Laboratory data

Q: What unit cell has been measured for NaCe(WO4)2 (I41/a, H0_4 type)?
A: a = 5.33 Å, c = 11.61 Å.

Task: give the experimental result for LaTiO3 (orthorhombic, Pbnm setting).
Answer: unit cell a = 5.634 Å, b = 5.615 Å, c = 7.914 Å

Task: give the experimental result for PtAs2 (Pa-3, pyrite, 298 K).
Answer: unit cell a = 5.968 Å

Q: What unit cell has been measured for SnO2 (P42/mnm, rutile, 298 K)?
A: a = 4.737 Å, c = 3.186 Å.

Q: What unit cell has been measured for Na2S (orthorhombic, form obtained at high temperature, approximate cell)?
A: a = 15.94 Å, b = 16 Å, c = 16.18 Å.

Task: give the experimental result for Li3Sb (β, cubic, high-temperature phase).
Answer: unit cell a = 6.559 Å

Task: give the experimental result for CdNa(PO3)3.
Answer: unit cell a = 14.62 Å, b = 14.62 Å, c = 14.78 Å

Q: What unit cell has been measured for Na3Li3Co2F12 (Ia-3d, powder, garnet)?
A: a = 12.326 Å.

Q: What unit cell has been measured for MoSi2 (tetragonal)?
A: a = 3.203 Å, c = 7.877 Å.

Q: What unit cell has been measured for Ce2Zr2.94Ba0.02Nb0.04(MoO4)9 (R-3c, ceramic, trigonal, 298 K)?
A: a = 9.841 Å, c = 58.901 Å.

Task: give the experimental result for FeSn2 (I4/mcm, C16).
Answer: unit cell a = 6.542 Å, c = 5.326 Å

Q: What unit cell has been measured for H2O (ice XI, proton-ordered orthorhombic, 5 K)?
A: a = 4.465 Å, b = 7.859 Å, c = 7.292 Å.

Task: give the experimental result for Al6Si2O13 (mullite (3:2), orthorhombic).
Answer: unit cell a = 7.557 Å, b = 7.688 Å, c = 2.884 Å

Q: What unit cell has been measured for Pd3Pb2Se2 (hexagonal axes)?
A: a = 5.88 Å.

Q: What unit cell has been measured for AlF3 (orthorhombic)?
A: a = 6.931 Å, b = 12.002 Å, c = 7.134 Å.

Task: give the experimental result for Ag (4H).
Answer: unit cell c = 10.11 Å

Q: What unit cell has been measured for GdFeO3 (orthorhombic perovskite)?
A: a = 5.346 Å, b = 5.616 Å, c = 7.668 Å.

Task: give the experimental result for ZrAu2 (I4/mmm, MoSi2 type).
Answer: unit cell a = 3.53 Å

Q: What unit cell has been measured for K2Ag2SnSe4 (monoclinic)?
A: a = 7.575 Å, b = 5.92 Å, c = 12.148 Å.

Task: give the experimental result for GdNi2.8Ga2.2 (HoNi2.6Ga2.4 type).
Answer: unit cell a = 8.77 Å, c = 4.13 Å

Task: give the experimental result for ZnIn2S4 (polytype IV).
Answer: unit cell c = 49.36 Å

Task: give the experimental result for Cr0.62Pt0.38 (Pm-3m, Cu3Au type, Cr3Pt phase, 62 at.% Cr).
Answer: unit cell a = 3.775 Å

Task: give the experimental result for ZnTiF6 (R-3c, VF3 type).
Answer: unit cell a = 5.23 Å, c = 13.42 Å

Task: give the experimental result for Ni21Sc2B6 (Fm-3m, Cr23C6 type).
Answer: unit cell a = 10.56 Å